Measured properties

Researchers measured SiC (P63mc, 9e+16 carriers per cm³, 6H, n-type, extrapolated to 0 K from 293-520 K, with Au) and found that its Schottky barrier for electrons is 1.6 eV.
When ZnO ((000-1) face, O-polar, ideality factor 1.58, with Ir) is measured, the Schottky barrier for electrons is 0.69 eV.